Laboratory data

Ni | measured | saturation magnetisation 0.656 T
Fe0.662Co0.338 (35 wt% Co, 298 K) | measured | saturation magnetisation 2.45 T
Pd0.9975Fe0.0025 (extrapolated to 0 K) | measured | saturation magnetisation 0.0251 T
Mn3Ge (I4/mmm, D0_22, 298 K) | measured | saturation magnetisation 0.09 T
Ba2Zn2Fe12O22 (Y-type hexaferrite, 298 K) | measured | saturation magnetisation 0.285 T
Ba2Mg2Fe12O22 (Ferroxplana) | measured | saturation magnetisation 0.15 T
Dy (maximum (low-temperature limit) value) | measured | saturation magnetisation 3.67 T
Fe2O3 (hematite, weak moment of canted antiferromagnet, 273 K) | measured | saturation magnetisation 0.00264 T
Gd0.36Co0.64 (amorphous, film, evaporated film, 298 K) | measured | saturation magnetisation 0.458 T
Gd2.1Co16.8 (R-3m, Th2Zn17 type) | measured | saturation magnetisation 0.577 T
Dy (extrapolated to 0 K, 0 K) | measured | saturation magnetisation 3.764 T
Fe3N (P6322, film, ε, polycrystalline, electron-beam evaporated on glass) | measured | saturation magnetisation 1.382 T
BaFe12O19 (film, M-type hexaferrite, 400 nm PLD film on MgO-buffered 6H-SiC) | measured | saturation magnetisation 0.44 T
Fe80B20 (amorphous) | measured | saturation magnetisation 1.56 T
Fe80B20 (amorphous, film, bulk magnetisation, 290 K) | measured | saturation magnetisation 1.5 T
Dy | measured | saturation magnetisation 3.7 T
Ni (Fm-3m, fcc, spontaneous, 300 K) | measured | saturation magnetisation 0.61 T
Y2Co17 (spontaneous magnetic polarisation Js, 298 K) | measured | saturation magnetisation 1.25 T
BaFe12O19 (M-type hexagonal ferrite, 293 K) | measured | saturation magnetisation 0.478 T
Fe2O3 (hematite, weak net moment of antiferromagnet) | measured | saturation magnetisation 0.00276 T
Fe (α, 293 K) | measured | saturation magnetisation 2.145 T
Bi3Fe5O12 (film, garnet, pulsed laser deposited film) | measured | saturation magnetisation 0.14 T
Fe0.879Si0.121 (non-oriented sheet) | measured | saturation magnetisation 1.8 T
Ba3Co2Fe24O41 (Z-type hexaferrite, 293 K) | measured | saturation magnetisation 0.335 T
CrO2 (powder, single-domain recording particles) | measured | saturation magnetisation 0.6 T
Ni (Fm-3m, fcc, 300 K) | measured | saturation magnetisation 0.609 T
Ba5Co2Ti3Fe12O31 (18H hexaferrite) | measured | saturation magnetisation 0.126 T
Fe2O3 (hematite, weak ferromagnetism, approximate, sample dependent, 298 K) | measured | saturation magnetisation 0.00276 T
Gd0.58Si0.42 (amorphous, 4.2 K) | measured | saturation magnetisation 1.29 T
Gd2Fe14B (298 K) | measured | saturation magnetisation 0.745 T
Fe (film, α-Fe, sputtered nanocrystalline film, 39 nm grains, 298 K) | measured | saturation magnetisation 2.115 T
Ba2Zn2Fe12O22 (Y-type hexagonal ferrite (Zn2Y), 298 K) | measured | saturation magnetisation 0.285 T